LiNbO3 (constant electric field) by measurement -> elastic constant C66 72 GPa
Zr (P63/mmc, α) by measurement -> elastic constant C66 36 GPa
SiO2 (α-quartz) by measurement -> elastic constant C66 40 GPa
Mg1.84Fe0.16SiO4 (olivine, 298 K) by measurement -> elastic constant C66 80 GPa
GaPO4 (alpha-quartz type, 298 K) by measurement -> elastic constant C66 22 GPa
Y by measurement -> elastic constant C66 25 GPa
CaMgSi2O6 (diopside) by measurement -> elastic constant C66 70 GPa
CaWO4 (tetragonal, 298 K) by measurement -> elastic constant C66 39 GPa